formula, source, longitudinal speed of sound [km/s]
Au, experimental, 3.39
Pb (along [110]), experimental, 2.43
"Co2SiO4 (isotropic average from elastic moduli, 300 K)", experimental, 7
H2O (ice), experimental, 3.76